Reported measurements

formula, source, monoclinic angle β [°]
H0.12WO3 (monoclinic), measured, 90.4
Sr9Ga(PO4)7 (monoclinic), measured, 132.75
Pb4FeSb6S14 (jamesonite), measured, 91.8
"Hg4GeS6 (low-temperature, monoclinic)", measured, 109.2
Ta2Se3 (Mo2S3 type), measured, 103.63
KFe3(FeSi3O10)(OH)2 (ferriannite), measured, 100.07
Ca(UO2)3(CO3)2O2(H2O)6 (fontanite), measured, 90.064
"La2Co1.7 (incommensurate composite structure, C2/m(α0γ), La subsystem (average) cell of modulated composite, 378 K)", measured, 90
"K3Ga3Ge7S20 (monoclinic, 153 K)", measured, 90.802
"Al13Fe4 (θ, monoclinic)", measured, 107.75
"NaH3(SeO3)2 (I, P21/a axial setting, 298 K)", measured, 118.5
"Ca3Co4O9 (ceramic, misfit-layered)", measured, 98.11
Cu2P2O7 (β), measured, 108.85
Na2Fe5Si8O22(OH)2 (riebeckite), measured, 103.76
Bi2(TeO3)2(SeO4), measured, 97.824
"Mn2V2O7 (thortveitite type, monoclinic)", measured, 103.57